compound, source, bond length [Å]
Mg2Ge (for Mg-Ge), lab-measured, 2.76